Experimental results

composition & method & defect level below the conduction band [meV] \\
\hline
Ge (donor, for Bi) & experiment & 13 \\
CuInSe2 (film, donor, tentative assignment, RF-sputtered on GaAs (001), for In on Cu antisite) & experiment & 21 \\
ZnO (donor, 1+ to 2+ transition, for O vacancy) & experiment & 140 \\
SiC (P63mc, 6H, donor, cubic carbon site, for N) & experiment & 138 \\